Nb3Tl is a metal ($E_g$ = 0 eV). For HgTlS2, the bandgap is 1.28 eV. The accepted value for the bandgap of Tl2Te3 is 0.7 eV. Another example is Tl3VS4, with a bandgap of approximately 1.8 eV.